Laboratory data

## Rh
Measured results
heat of fusion: 27 kJ/mol

## HBr (solid)
Measured results
heat of fusion: 2.4074 kJ/mol

## Li4SiO4 (monoclinic)
Measured results
heat of fusion: 30.96 kJ/mol

## SnS
Measured results
heat of fusion: 31.58 kJ/mol

## AsH3
Measured results
heat of fusion: 1.2 kJ/mol

## NbCl5
Measured results
heat of fusion: 33.9 kJ/mol

## Zn
Measured results
heat of fusion: 7.38 kJ/mol

## Fe
Measured results
heat of fusion: 13.78 kJ/mol